Table 4. Gap of some solids
Material	$E_g$ (eV)
Ca3Al2Ge3O12	6.0
Ge10Rh4Y5	0
Ga2GeSnSe6	1.98
Cu2PbGeS4	1.55